{"formula": "Sr (standard sublimation enthalpy, 298 K)", "source": "experimental", "cohesive energy [kJ/mol]": 164}
{"formula": "Am (sublimation enthalpy at 298.15 K, 298.15 K)", "source": "experimental", "cohesive energy [kJ/mol]": 283.8}
{"formula": "In2O3 (cubic, atomization energy at 0 K, 0 K)", "source": "experimental", "cohesive energy [kJ/mol]": 2152}
{"formula": "Ti (hcp, atomization enthalpy at 298 K, 298 K)", "source": "experimental", "cohesive energy [kJ/mol]": 469.9}
{"formula": "Fe (standard enthalpy of atomization)", "source": "experimental", "cohesive energy [kJ/mol]": 415.5}
{"formula": "Fe (sublimation enthalpy at 298 K, 298 K)", "source": "experimental", "cohesive energy [kJ/mol]": 416.3}
{"formula": "Sm (atomisation enthalpy at 298.15 K, 298 K)", "source": "experimental", "cohesive energy [kJ/mol]": 206.7}
{"formula": "Ag (enthalpy of atomization at room temperature, 298 K)", "source": "experimental", "cohesive energy [kJ/mol]": 285}
{"formula": "Mg (heat of sublimation)", "source": "experimental", "cohesive energy [kJ/mol]": 147.7}
{"formula": "KCl (enthalpy of atomisation at 298.15 K, 298.15 K)", "source": "experimental", "cohesive energy [kJ/mol]": 647.67}
{"formula": "Au (Fm-3m, fcc, heat of sublimation)", "source": "experimental", "cohesive energy [kJ/mol]": 368}
{"formula": "Rb (Im-3m, A2 (bcc), enthalpy of atomisation)", "source": "experimental", "cohesive energy [kJ/mol]": 80.9}
{"formula": "Ba (atomisation enthalpy at 298 K, 298 K)", "source": "experimental", "cohesive energy [kJ/mol]": 180}
{"formula": "Mo (standard enthalpy of atomisation, 298 K)", "source": "experimental", "cohesive energy [kJ/mol]": 658}
{"formula": "Au (heat of sublimation at 25 C, 298 K)", "source": "experimental", "cohesive energy [kJ/mol]": 378.9}
{"formula": "Pd (atomization enthalpy at 0 K, 0 K)", "source": "experimental", "cohesive energy [kJ/mol]": 376}
{"formula": "Ne (fcc, latent heat of sublimation, 0 K)", "source": "experimental", "cohesive energy [kJ/mol]": 1.88}
{"formula": "Ga (heat of sublimation)", "source": "experimental", "cohesive energy [kJ/mol]": 272}
{"formula": "Na (standard enthalpy of atomisation)", "source": "experimental", "cohesive energy [kJ/mol]": 103}
{"formula": "Sc (enthalpy of atomisation)", "source": "experimental", "cohesive energy [kJ/mol]": 378}
{"formula": "Tc (P63/mmc, hcp, standard enthalpy of atomisation)", "source": "experimental", "cohesive energy [kJ/mol]": 648.5}
{"formula": "Pb (Fm-3m, fcc, standard enthalpy of atomization, 298 K)", "source": "experimental", "cohesive energy [kJ/mol]": 195}
{"formula": "Li (atomisation enthalpy at 298 K, 298 K)", "source": "experimental", "cohesive energy [kJ/mol]": 160.7}
{"formula": "S (α, orthorhombic, enthalpy of atomisation)", "source": "experimental", "cohesive energy [kJ/mol]": 278.99}